{"formula": "Fe2O3", "source": "experimental", "Vickers hardness [kgf/mm²]": 1100}
{"formula": "CrN (fcc metal lattice, microhardness)", "source": "experimental", "Vickers hardness [kgf/mm²]": 1090}